## LiInS2 (at 10600 nm, middle principal value)
Experimental results
refractive index: 2.0577

## KH2PO4 (tetragonal (-42m), in the basal plane)
Experimental results
refractive index: 1.507